- Ca(BO2)2 (Pbcn, 298 K): heat capacity (lab-measured) 104 J/(mol K)
- InP (298 K): heat capacity (lab-measured) 45.4 J/(mol K)
- LiOH (298 K): heat capacity (lab-measured) 49.6 J/(mol K)
- C (graphite, 298.15 K): heat capacity (lab-measured) 8.52 J/(mol K)
- Ta (mean over range, 273 to 373 K): heat capacity (lab-measured) 25.3 J/(mol K)
- CuSO4(H2O)5 (273 K): heat capacity (lab-measured) 267.5 J/(mol K)
- Na (Im-3m, bcc, 298 K): heat capacity (lab-measured) 28.09 J/(mol K)
- Sb (mean over 0 to 100 C, 273 to 373 K): heat capacity (lab-measured) 25.1 J/(mol K)
- Ti (298 K): heat capacity (lab-measured) 25.13 J/(mol K)
- KClO3 (298 K): heat capacity (lab-measured) 100.3 J/(mol K)
- Tl2O3 (298 K): heat capacity (lab-measured) 108 J/(mol K)
- Zr (273 to 373 K): heat capacity (lab-measured) 25.6 J/(mol K)
- Si (technically pure, 298 K): heat capacity (lab-measured) 18.9 J/(mol K)
- Nb (mean over range, 273 to 373 K): heat capacity (lab-measured) 25.1 J/(mol K)
- NaOH(H2O) (298 K): heat capacity (lab-measured) 90 J/(mol K)
- Al2BeO4 (chrysoberyl, 323 K): heat capacity (lab-measured) 106 J/(mol K)
- SiO2 (quartz, mean over range, 283 to 373 K): heat capacity (lab-measured) 47.4 J/(mol K)
- Cu2O (298 K): heat capacity (lab-measured) 65.3 J/(mol K)
- K2Cr2O7 (298 K): heat capacity (lab-measured) 230 J/(mol K)
- TlBr (298 K): heat capacity (lab-measured) 50 J/(mol K)
- Te: heat capacity (lab-measured) 25.67 J/(mol K)
- CuP2 (298 K): heat capacity (lab-measured) 71.1 J/(mol K)
- Sc (298 K): heat capacity (lab-measured) 25.56 J/(mol K)
- Cs2U4O12 (slightly extrapolated from fit to enthalpy increments above 298 K, 298.15 K): heat capacity (lab-measured) 423 J/(mol K)